{"formula": "Y2Fe17 (298 K)", "source": "measured", "unit cell": "a = 8.466 Å, c = 8.315 Å"}
{"formula": "Ti0.88Al0.06Ga0.06 (α (hcp), annealed at 1270 C for 3 h)", "source": "measured", "unit cell": "a = 2.923 Å, c = 4.673 Å"}
{"formula": "Pb5Sb4S11 (α, boulangerite, monoclinic)", "source": "measured", "unit cell": "c = 8.09 Å"}
{"formula": "LaRu2 (tetragonal, low-temperature distorted phase, below about 30 K)", "source": "measured", "unit cell": "c = 7.773 Å"}
{"formula": "VSe (P63/mmc, NiAs type (B8))", "source": "measured", "unit cell": "a = 3.59 Å, c = 5.99 Å"}
{"formula": "Sr10(PO4)6F2 (P63/m, apatite)", "source": "measured", "unit cell": "a = 9.719 Å"}
{"formula": "KAlSi3O8 (intermediate microcline, natural, Or100)", "source": "measured", "unit cell": "a = 8.578 Å, b = 12.96 Å, c = 7.211 Å"}
{"formula": "MnFe2O4 (Fd-3m, partially inverse spinel)", "source": "measured", "unit cell": "a = 8.507 Å"}